The energy gap is 0 eV for ThIr, 5.75 eV for ThO2, 0 eV for ThGa2 and 0 eV for Th2C3.